Values from experiment

According to lab measurements, LiNbO3 (Z-cut, standard crystal axes) has a piezoelectric coefficient e15 of 3.7 C/m². In the laboratory, K0.47Na0.53NbO3 ([001]C-poled) shows a piezoelectric coefficient e15 of 4.6 C/m². In the laboratory, LiTaO3 (298 K) shows a piezoelectric coefficient e15 of 2.58 C/m². According to lab measurements, Pb(Zr0.54Ti0.46)O3 (ceramic, poled, 298 K) has a piezoelectric coefficient e15 of 9.8 C/m². According to lab measurements, LiIO3 (point group 6) has a piezoelectric coefficient e15 of 0.85 C/m². In the laboratory, LiTaO3 (trigonal 3m) shows a piezoelectric coefficient e15 of 2.6 C/m². In the laboratory, (Pb0.855Nd0.11)(Ti0.94Mn0.02In0.04)O3 (ceramic, poled, 298 K) shows a piezoelectric coefficient e15 of 4.84 C/m². According to lab measurements, K0.8Na0.2NbO3 (orthorhombic, [001]c-poled multidomain) has a piezoelectric coefficient e15 of 7.4 C/m². According to lab measurements, LiTaO3 has a piezoelectric coefficient e15 of 2.7 C/m². In the laboratory, BaTiO3 (ceramic, poled) shows a piezoelectric coefficient e15 of 11.6 C/m². According to lab measurements, LiNbO3 (R3c) has a piezoelectric coefficient e15 of 3.76 C/m². In the laboratory, ZnS (hexagonal (6mm)) shows a piezoelectric coefficient e15 of -0.0683 C/m².